Experimental results

Researchers measured C (atomization enthalpy at 0 K, 0 K) and found that its cohesive energy is 711 kJ/mol.
When SnO2 (tetragonal, atomization energy at 0 K, 0 K) is measured, the cohesive energy is 1370 kJ/mol.
Researchers measured Po (enthalpy of atomization) and found that its cohesive energy is 144 kJ/mol.
When Tl (standard enthalpy of atomisation) is measured, the cohesive energy is 182.2 kJ/mol.